Values from experiment

Fe71.7Al28.3 (Alfenol, nominal composition from wt%) | measured | resistivity 140 μΩ cm
U0.967Th0.033Be13 (polycrystal, 4.2 K) | measured | resistivity 110 μΩ cm
Mg (ideal, residual resistivity subtracted, 200 K) | measured | resistivity 2.6 μΩ cm
Ru (ideal, residual resistivity subtracted, 160 K) | measured | resistivity 3.1 μΩ cm